Reported measurements

## CsCuCl3 (low-temperature, distorted CsNiCl3 type, shortest 2 of 6 bonds, for Cu-Cl)
Measured results
bond length: 2.28 Å

## As2Se3 (amorphous, for As-Se)
Measured results
bond length: 2.43 Å

## Al2Si4O10(OH)2 (P-1, pyrophyllite, mean of four, Si1 site, for Si-O)
Measured results
bond length: 1.617 Å

## CsBr (Fm-3m, NaCl type (B1), for Cs-Br)
Measured results
bond length: 3.615 Å

## GeO2 (amorphous, glass, for Ge-O)
Measured results
bond length: 1.739 Å

## K2GeF6 (hexagonal, 6 of the 12 F neighbours of K, for K-F)
Measured results
bond length: 2.84 Å

## Th (Im-3m, β, high-temperature phase, for Th-Th)
Measured results
bond length: 3.56 Å

## U (orthorhombic, for U-U)
Measured results
bond length: 2.754 Å

## AsI3 (intramolecular bond in molecular crystal, for As-I)
Measured results
bond length: 2.597 Å

## Dy4B4O11F2 (C2/c, average within BO3 groups, for B-O)
Measured results
bond length: 1.376 Å

## CrCl3 (R-3, rhombohedral, longer of two distances, below 240 K transition, for Cr-Cl)
Measured results
bond length: 2.365 Å

## NaI (for Na-I)
Measured results
bond length: 3.23 Å